CuY3GeS7 exhibits a band gap of approximately 2.12 eV.

Consider LiLa3GeS7, which has a band gap of around 3.02 eV.